Researchers measured U (mean over the temperature range, 273 to 371 K) and found that its heat capacity is 28 J/(mol K).
When Na2SO4 (thenardite, 298 K) is measured, the heat capacity is 127 J/(mol K).
Researchers measured Pd (mean over 0-100 C, 273 to 373 K) and found that its heat capacity is 26 J/(mol K).
When NbOCl3 (298 K) is measured, the heat capacity is 120 J/(mol K).
Researchers measured WOF4 (C2/m, 298.15 K) and found that its heat capacity is 134 J/(mol K).
Researchers measured LiNbO3 (trigonal) and found that its heat capacity is 93 J/(mol K).
Researchers measured MgO (mean over temperature range, 303 to 311 K) and found that its heat capacity is 39 J/(mol K).
Researchers measured Cd and found that its heat capacity is 27 J/(mol K).
Researchers measured NaCN (III) and found that its heat capacity is 70 J/(mol K).
When Co is measured, the heat capacity is 26 J/(mol K).
When Sb (R-3m, α-As type, 298 K) is measured, the heat capacity is 25 J/(mol K).
When Tl (hexagonal) is measured, the heat capacity is 27 J/(mol K).
Researchers measured ZnSe (CVD, Raytheon Raytran, 296 K) and found that its heat capacity is 49 J/(mol K).
When Ba (bcc, 298 K) is measured, the heat capacity is 28 J/(mol K).
Researchers measured Dy (P63/mmc, A3 (hcp), 298 K) and found that its heat capacity is 28 J/(mol K).
Researchers measured MoS3 (298.15 K) and found that its heat capacity is 83 J/(mol K).
Researchers measured Fe (historical 1819 data) and found that its heat capacity is 26 J/(mol K).
Researchers measured Al (mean over 0-100 C, 273 to 373 K) and found that its heat capacity is 24 J/(mol K).
When NaBr (291 K) is measured, the heat capacity is 52 J/(mol K).
When SiO2 (α-tridymite, 298 K) is measured, the heat capacity is 45 J/(mol K).
Researchers measured Ni (Fm-3m, fcc) and found that its heat capacity is 26 J/(mol K).
Researchers measured Cu3SbSe4 (298 K) and found that its heat capacity is 201 J/(mol K).
When SiO2 (300 K) is measured, the heat capacity is 45 J/(mol K).
Researchers measured CaCO3 (calcite) and found that its heat capacity is 86 J/(mol K).